Measured properties

According to lab measurements, LiAlSiO4 (β-eucryptite, in the basal plane) has a linear thermal expansion coefficient of 8.21 10⁻⁶/K.

In the laboratory, SiO2 (low quartz, along c, 473 to 773 K) shows a linear thermal expansion coefficient of 14 10⁻⁶/K.

In the laboratory, Al2O3 (R-3c, sapphire, filament, 298 to 813 K) shows a linear thermal expansion coefficient of 7.92 10⁻⁶/K.

According to lab measurements, Ag (330.65 K) has a linear thermal expansion coefficient of 19.25 10⁻⁶/K.